Researchers measured Cs2CuBr4 (orthorhombic) and found that its unit cell is a = 10.195 Å, b = 7.965 Å, c = 12.936 Å.
Researchers measured AsH3 (cubic, 103 K) and found that its unit cell is a = 6.41 Å.